Reported measurements

| compound | gap (negative if inverted) [meV], measured |
|---|---|
| HgTe (79 K) | -263 |
| Hg0.845Cd0.155Te (semimetallic inverted state) | -7.1 |